It takes about 0.43 eV to lift an electron across the bandgap of thorium(IV) phosphide (Th₃P₄).

ThNi₂Al₃ is a metal ($E_g$ = 0 eV).

IrSi₃Th has no bandgap: it is a metal.

Ru₂Th is a metallic conductor, and has no bandgap.

The bandgap of ThOs₃B₂ is 0 eV, as it is metallic.

What is the bandgap of Ir₂Th? It has none, as it is a metal.